K2S2O7 (298 K) | measured | formation enthalpy -1986.6 kJ/mol